Reported measurements

compound	refractive index (experimental)
Na8Al6Si6O24Cl2 (at 589 nm, sodalite, natural mineral, Bolivia)	1.5
BeAl(SiO4)(OH) (at 589 nm, euclase, middle principal value)	1.7
As2Se3 (amorphous, film, at 1240 nm, annealed at 180 C)	2.8
Rb2Ce(SO4)3(H2O)2 (at 589 nm, least principal value)	1.6
Al2SiO5 (at 589 nm, andalusite, least principal value)	1.6
(N2H4)2(H2GeF6) (at 589 nm, monoclinic, least principal value)	1.5
Cu(UO2)2(SO4)2(OH)2(H2O)6 (at 589 nm, johannite, Joachimsthal specimen, middle principal value)	1.6
NH4H2PO4 (at 577 nm, tetragonal, along c, 223 K)	1.5
Ca4(CO3)Si6Al6O24 (at 589 nm, meionite, in the basal plane)	1.6
Zr3N4	3.2
AlP (at the photon energy of the band gap, 298 K)	3
Rb2PdCl4 (at 589 nm, along c)	1.5
Rb2Fe(SO4)2(H2O)6 (at 687 nm, greatest principal value)	1.5
LiTaO3 (at 633 nm, rhombohedral, 3m, along c)	2.2
CaAl2O4(H2O)7 (at 589 nm, along c)	1.5
Fe(OH)3 (at 589 nm, least principal value)	1.9
KNbO3 (at 514.5 nm, along c)	2.4
Ag (film, at 1100 nm)	0.16
CdS (at 10600 nm, in the basal plane, 293 K)	2.2
LiI(H2O)3 (at 589 nm, middle principal value)	1.7
CaMgSi2O6 (C2/c, at 589 nm, diopside, natural gem, some Fe replaces Mg, approximate, least principal value)	1.7
Na2SO4 (at 589 nm, thenardite, least principal value)	1.5
K2GeF6 (at 589 nm, middle principal value)	1.4
Ba6Ti2Nb8O30 (at 643.8 nm, along c, 298 K)	2.3
Cu3Ba(VO4)2(OH)2 (at 589 nm, vesignieite, greatest principal value)	2.1
CsI (Tl-activated)	1.8
GaAs (F-43m, at 2120 nm, zincblende)	3.3
Mn1.6Fe0.4SiO4 (Pnma, at 589 nm, olivine, greatest principal value)	1.8
BaF2 (infrared window data)	1.4
ZnSe (polycrystal, at 20000 nm)	2.3
AuSbTe2 (amorphous, film, at 650 nm)	3.3
Al2O3 (ceramic, transparent polycrystalline)	1.8